Experimental results

TiO2 (P42/mnm, rutile, given as specific gravity) was studied experimentally, and its density equals 4.25 g/cm³.
As measured, BaFe2Si2O7 (andremeyerite) is found to have a density of 4.15 g/cm³.
Zn3(AsO4)2(H2O)8 (C2/m, köttigite, measured specific gravity) was studied experimentally, and its density equals 3.33 g/cm³.
NaHS (R-3m, B22) was studied experimentally, and its density equals 1.79 g/cm³.
As measured, HoBr3 (R-3, FeCl3 type) is found to have a density of 4.86 g/cm³.
TaC (Fm-3m, rock salt, theoretical density) was studied experimentally, and its density equals 14.5 g/cm³.
As measured, Zn2Fe3(AsO4)3(OH)4(H2O)10 (Cm, mapimite, calculated from X-ray cell) is found to have a density of 3.02 g/cm³.
KAlSi3O8 (amazonite (feldspar)) was studied experimentally, and its density equals 2.56 g/cm³.